HI3O8 (I=O in HOIO2 unit, first of two, for I-O) | lab-measured | bond length 1.79 Å